Reported measurements

compound, source, static permittivity
"Pb0.93La0.07Zr0.65Ti0.35O3 (film, at 1 kHz, rf sputtered)", lab-measured, 5000
"SrTiO3 (film, at 1 MHz, under dc bias field of about 19 kV/cm, on LaAlO3, approximate, 77 K)", lab-measured, 1300
"Na0.5Bi4.5Ti4O15 (ceramic, combustion-synthesised)", lab-measured, 82
"Ge (diamond structure, 298 K)", lab-measured, 16
"Y1.2Gd1.8Fe5O12 (ceramic, garnet, at 1 GHz)", lab-measured, 13
"C (Fd-3m, diamond, dc)", lab-measured, 5.7
"TiO2 (I41/amd, anatase)", lab-measured, 31
"C (Fd-3m, diamond, low frequency)", lab-measured, 5.7
"C (Fd-3m, diamond, at 1.6 MHz, natural, 299 K)", lab-measured, 5.7
"ZrS2 (P-3m1, CdI2 type, in the basal plane, 298 K)", lab-measured, 34
"ZrTiO4 (film, microwave frequency, deposited at 700 C)", lab-measured, 38
"BaTiO3 (ceramic, poled ceramic of density 5.5 g/cm3)", lab-measured, 1200
"FeO (Fm-3m, rocksalt, nonstoichiometric Fe1-xO)", lab-measured, 33
"Mg3La4Al44O75 (ceramic, sintered at 1680 C)", lab-measured, 13
AlN (along c), lab-measured, 9.3
"GaAs (component for shear acoustic mode, 300 K)", lab-measured, 14
"MgO (Fm-3m, periclase, at 100 Hz to 100 MHz, 298 K)", lab-measured, 9.7
"MgO (at 100 kHz, 298 K)", lab-measured, 9.7
SiO2 (cristobalite), lab-measured, 3.8
"Al2O3 (ceramic, 99% alumina, at 10 GHz, 298 K)", lab-measured, 9
NaCl (low-frequency limit), lab-measured, 5.6
"CaCO3 (component 33, at 94 GHz, 298 K)", lab-measured, 8.3
PbZr0.43Ti0.47Mn0.0333Nb0.0667O3 (ceramic), lab-measured, 1050
"Bi24Fe2O39 (film, sputtered, annealed at or below 450 C, on platinized silicon)", lab-measured, 113